By experiment, one obtains for CaZrNbFeO7 (polycrystal, zirconolite, five-coordinate Fe3+ site, for Fe, 298 K) a quadrupole splitting of 2.42 mm/s.
By experiment, one obtains for MgFeSiO4 (Pnma, powder, olivine, Fe2+ at M2, annealed at 500 C, for Fe, 573 K) a quadrupole splitting of 2.55 mm/s.
Measurements on FeCl3 (for Fe, 4.2 K) yield a quadrupole splitting of 0.04 mm/s.
By experiment, one obtains for La0.7Sr0.3Mn0.98Fe0.02O3 (R-3c, polycrystal, rhombohedral R-3c, doublet component, monoclinic phase also present, for Fe, 298 K) a quadrupole splitting of 0.24 mm/s.
By experiment, one obtains for SrFe0.8Mn0.2O2.82 (Pm-3m, powder, cubic perovskite, Fe3+ doublet; typical value for the Mn-substituted series, for Fe, 298 K) a quadrupole splitting of 0.62 mm/s.
By experiment, one obtains for EuFe4P12 (Im-3, filled skutterudite, for Fe, 77 K) a quadrupole splitting of 0.57 mm/s.
By experiment, one obtains for Zn0.95Fe0.05O (P63mc, powder, zincite, as-milled, nominal composition, for Fe, 298 K) a quadrupole splitting of 0.62 mm/s.
By experiment, one obtains for Mn0.98Fe0.02S2 (Pa-3, pyrite type, high spin Fe(II), for Fe) a quadrupole splitting of 1.5 mm/s.
By experiment, one obtains for FeS2 (pyrite, for Fe, 295 K) a quadrupole splitting of 0.61 mm/s.
By experiment, one obtains for NOFe(NO3)4 (for Fe, 77 K) a quadrupole splitting of 0.51 mm/s.
Measurements on ZnFeF5(H2O)2 (Fe3+ site, for Fe, 80 K) yield a quadrupole splitting of 0.55 mm/s.
Measurements on Te85.5Ga13.0Sn1.5 (amorphous, mean of fitted distribution, second (distorted tetrahedral) Sn site, rapidly quenched, for Sn, 77 K) yield a quadrupole splitting of 0.67 mm/s.
Measurements on Np3S5 (site II, for Np, 4.2 K) yield a quadrupole splitting of 1 mm/s.
By experiment, one obtains for Pb3.5FeSn4Sb2S13.5 (incaite, Sn2+ site, for Sn, 298 K) a quadrupole splitting of 0.98 mm/s.
By experiment, one obtains for SrFe3Cr9O19 (12k site, paramagnetic, for Fe, 295 K) a quadrupole splitting of 0.9 mm/s.
By experiment, one obtains for MnFe2O4 (Fd-3m, spinel, A site, bulk, magnetic sextet, for Fe) a quadrupole splitting of 0.024 mm/s.
By experiment, one obtains for Fe0.28TaS2 (for Fe, 298 K) a quadrupole splitting of 0.64 mm/s.
By experiment, one obtains for Ca0.6Fe1.4Si2O6 (pyroxene, Fe2+ at M1, 3Ca neighbours, synthetic, for Fe, 298 K) a quadrupole splitting of 2.069 mm/s.
Measurements on KAuCl4(H2O)2 (approximate average, for Au, 4.2 K) yield a quadrupole splitting of 1.3 mm/s.
Measurements on SnF2 (α, for Sn) yield a quadrupole splitting of 1.61 mm/s.
Measurements on NaFeO2 (alpha, for Fe) yield a quadrupole splitting of 0.42 mm/s.
Measurements on K2Ru(CN)5NO (average of several measurements, for Ru, 4.2 K) yield a quadrupole splitting of 0.42 mm/s.
By experiment, one obtains for Cr1.4Fe0.6O3 (R-3c, corundum, paramagnetic state, above Néel temperature, for Fe, 295 K) a quadrupole splitting of 0.38 mm/s.
By experiment, one obtains for (NH4)2FeF5 (α, for Fe, 300 K) a quadrupole splitting of 0.645 mm/s.
Measurements on TbNiSn (orthorhombic, Sn on the Sn site, for Sn, 298 K) yield a quadrupole splitting of 0.75 mm/s.
By experiment, one obtains for Sn3(AsO4)2 (for Sn) a quadrupole splitting of 2.03 mm/s.
By experiment, one obtains for Fe2(MoO4)3 (powder, sample also contains excess MoO3, for Fe, 298 K) a quadrupole splitting of 0.187 mm/s.
Measurements on Fe6(OH)12CO3(H2O)3 (carbonate green rust, Fe(III) doublet D3, for Fe, 298 K) yield a quadrupole splitting of 0.4 mm/s.
By experiment, one obtains for KFeF3 (for Fe, 37 K) a quadrupole splitting of 1.2 mm/s.
By experiment, one obtains for Ti0.85Fe0.15O2 (P42/mnm, polycrystal, rutile, Fe3+ doublet, for Fe, 300 K) a quadrupole splitting of 0.71 mm/s.
By experiment, one obtains for CaLaBa(Cu0.95Fe0.05)3O7 (P4/mmm, polycrystal, tetragonal, species A, Cu(1) square planar chain site, aged 12 years, for Fe, 298 K) a quadrupole splitting of 1.73 mm/s.
By experiment, one obtains for FeSO4(H2O)4 (rozenite, for Fe) a quadrupole splitting of 3.17 mm/s.